Measured properties

By experiment, one obtains for C (monolayer, graphene, monolayer graphene, nominal value) an electron affinity of 4.57 eV.